{"formula": "NaNbO3 (film, O 1s, lattice oxygen, (111)-oriented film, for O)", "source": "measured", "core-level binding energy [eV]": 529.7}
{"formula": "Yb2O3 (film, 4d multiplet, 1st of 5 peaks, surface oxide on Yb metal, for Yb)", "source": "measured", "core-level binding energy [eV]": 186}
{"formula": "PbO (4f7/2, for Pb)", "source": "measured", "core-level binding energy [eV]": 139.2}
{"formula": "C (graphite, C 1s, sp2 component, surface-modified graphite flakes, for C)", "source": "measured", "core-level binding energy [eV]": 284.6}
{"formula": "C3N4 (powder, graphitic, 1s, sp2 carbon in N-C=N, for C)", "source": "measured", "core-level binding energy [eV]": 288.3}
{"formula": "Nd (5s, for Nd)", "source": "measured", "core-level binding energy [eV]": 38}
{"formula": "Ni0.947Ir0.053 (2p3/2, relative to Fermi level, for Ni)", "source": "measured", "core-level binding energy [eV]": 852.39}
{"formula": "Hf2InC (1s, for C)", "source": "measured", "core-level binding energy [eV]": 281.7}
{"formula": "Mn (3s, relative to Fermi level, for Mn)", "source": "measured", "core-level binding energy [eV]": 82.3}
{"formula": "HfO2 (Hf 4f, for Hf)", "source": "measured", "core-level binding energy [eV]": 17.2}
{"formula": "Bi2MoO6 (powder, 3d5/2, for Mo)", "source": "measured", "core-level binding energy [eV]": 232.4}
{"formula": "K3Rh(NO2)3Cl3 (2p3/2, for K)", "source": "measured", "core-level binding energy [eV]": 293.2}